Experiments find that KH2PO4 (tetragonal, point group -42m) has a unit cell of a = 7.448 Å.
Experiment gives Fe5Si3 (P63/mcm, D8_8) a unit cell of a = 6.759 Å, c = 4.72 Å.
Experiments find that SnO (P4/nmm, powder, tetragonal, PbO type) has a unit cell of a = 3.799 Å, c = 4.841 Å.
Experiments find that KAlSi3O8 (monoclinic feldspar (orthoclase)) has a unit cell of a = 8.604 Å, b = 13.035 Å, c = 7.175 Å.